Experimental results

ThO2 (Fm-3m, fluorite, mean cation polyhedral modulus, equals crystal's by symmetry) | lab-measured | bulk modulus 193 GPa
MgBaF4 (orthorhombic, adiabatic, Hill average of single-crystal constants, 293 K) | lab-measured | bulk modulus 61 GPa
Ti2AlC (polycrystal, 298 K) | lab-measured | bulk modulus 140 GPa
Be3Al2Si6O18 (P6/mcc, beryl, adiabatic, 298 K) | lab-measured | bulk modulus 176 GPa
Al72Pd19.5Mn8.5 (quasicrystal) | lab-measured | bulk modulus 118 GPa
Te (P3121, trigonal) | lab-measured | bulk modulus 22 GPa
Na0.70WO3 (perovskite, isothermal, linear P-V fit) | lab-measured | bulk modulus 91 GPa
Ni (approximate) | lab-measured | bulk modulus 170 GPa
KNa3Al4Si4O16 (nepheline, hexagonal, adiabatic, Hill average of single-crystal stiffnesses, 298 K) | lab-measured | bulk modulus 49 GPa
Mg2GeO4 (spinel, adiabatic, 298 K) | lab-measured | bulk modulus 179 GPa
Nb (298 K) | lab-measured | bulk modulus 164 GPa
V (bcc) | lab-measured | bulk modulus 155 GPa
Fe (Im-3m) | lab-measured | bulk modulus 165 GPa
Pt (300 K) | lab-measured | bulk modulus 278 GPa
(Mg0.4Fe0.6)2SiO4 (Fd-3m, ringwoodite, isothermal, pressure derivative fixed at 4.8) | lab-measured | bulk modulus 203 GPa
Kr (solid) | lab-measured | bulk modulus 3.4 GPa
MgO (isothermal) | lab-measured | bulk modulus 160 GPa
LiF (powder, equation-of-state fit) | lab-measured | bulk modulus 66 GPa
ThN (Fm-3m, NaCl-type) | lab-measured | bulk modulus 175 GPa
YBa2Cu4O8 (adiabatic) | lab-measured | bulk modulus 120 GPa
H (solid) | lab-measured | bulk modulus 0.2 GPa
RbBr (Fm-3m, rock salt, adiabatic, from single-crystal elastic constants, 300 K) | lab-measured | bulk modulus 14 GPa
CaTe (isothermal, 298 K) | lab-measured | bulk modulus 47 GPa
Mg2SiO4 (Pnma, olivine, isothermal, Hill average from single-crystal constants, 298 K) | lab-measured | bulk modulus 128 GPa